Experimental results

[measured] Se (trigonal, in the basal plane): vacancy migration energy = 0.7 eV
[measured] NaCl (activation enthalpy for mobility, pure and SrCl2-doped, for Na): vacancy migration energy = 0.626 eV
[measured] Si (low-resistivity n-type, double negative vacancy): vacancy migration energy = 0.18 eV
[measured] Si (2+ charge state): vacancy migration energy = 0.32 eV
[measured] KCl (anion vacancy; diffusion activation energy minus half Schottky energy, for Cl): vacancy migration energy = 0.9 eV
[measured] Au (fcc): vacancy migration energy = 0.84 eV
[measured] Au (single vacancy): vacancy migration energy = 0.83 eV
[measured] Si (p-type, V++ charge state): vacancy migration energy = 0.32 eV